Experimental results

## Bi2Te3 (film, single-crystal film, Te_Bi antisites dominant at surface, surface electron-doped by adsorption, along Γ-M)
Measured results
electron mass: 0.77 m_e

## Si (conductivity (optical) mass, heavily P-doped n-type)
Measured results
electron mass: 0.3 m_e